Experimental results

formula & method & superconducting temperature [K] \\
\hline
Mo0.10Ru0.90 (P63/mmc, A3) & experiment & 1 \\
La0.997Tb0.003Al2 & experiment & 2.6 \\